Experimental results

Ag7Fe3(As2O7)4 (monoclinic) | measured | unit cell a = 9.556 Å, b = 8.442 Å, c = 28.226 Å
TaS3 (monoclinic, high-pressure form, prepared at 2 GPa and 700 C) | measured | unit cell a = 9.52 Å, b = 3.35 Å, c = 14.92 Å
YbBa2ZrO5.5 (Fm-3m) | measured | unit cell a = 8.39 Å
Ca10(SiO4)2.03(PO4)1.94(SO4)2.03Cl2 (powder, hexagonal) | measured | unit cell a = 9.654 Å, c = 6.835 Å
Hf (Im-3m, β, bcc) | measured | unit cell a = 3.61 Å
TiB2 (hexagonal) | measured | unit cell a = 3.026 Å
PuB6 (cubic) | measured | unit cell a = 4.113 Å
Ba0.95Sr0.05TiO3 (ceramic, tetragonal) | measured | unit cell a = 3.99 Å, c = 4.018 Å
HfC (powder) | measured | unit cell a = 4.636 Å
Ca2SiO4 (β) | measured | unit cell a = 9.28 Å, b = 5.48 Å, c = 6.76 Å
YBa2Cu3O7 (orthorhombic) | measured | unit cell a = 3.83 Å, b = 3.89 Å, c = 11.71 Å
ThFe5 (P6/mmm, CaZn5 type) | measured | unit cell a = 5.13 Å, c = 4.02 Å